{"formula": "Bi2S3 (congruent, under own vapour pressure of est. 1-5 atm, may be slightly S-deficient)", "source": "experimental", "melting point [°C]": 760}
{"formula": "Pd5Si", "source": "experimental", "melting point [°C]": 830}
{"formula": "PrBr3", "source": "experimental", "melting point [°C]": 693}
{"formula": "COS (triple point)", "source": "experimental", "melting point [°C]": -138.8}